{"formula": "BiFeO3 (R3c, perovskite, spiral)", "source": "experimental", "magnetic order": "antiferromagnetic"}
{"formula": "RbVCl3 (CsNiCl3 type)", "source": "experimental", "magnetic order": "antiferromagnetic"}
{"formula": "CaCu3Mn4O12 (A-site-ordered perovskite)", "source": "experimental", "magnetic order": "ferrimagnetic"}
{"formula": "CaFeAsF (powder, stripe type in ab plane)", "source": "experimental", "magnetic order": "antiferromagnetic"}